Q: What density has been measured for Ru (hcp, marked uncertain, 298 K)?
A: 12.41 g/cm³.